## Pb0.46Ca0.54(Fe0.5Nb0.5)0.95Sn0.05O3 (ceramic, microwave frequency)
Measured results
static permittivity: 88.2